Values from experiment

By experiment, one obtains for Y3Fe5O12 (zero field, 1.26 mm2 cross-section, along [210], 2.6 K) a thermal conductivity of 0.016 W/(cm K).
By experiment, one obtains for CaCO3 (R-3c, calcite, along c, 83 K) a thermal conductivity of 0.251 W/(cm K).
By experiment, one obtains for C (diamond, type IIa) a thermal conductivity of 22 W/(cm K).
By experiment, one obtains for In a thermal conductivity of 0.9 W/(cm K).